Pt2Y
Band gap: 0 eV

PtSn
Band gap: 0 eV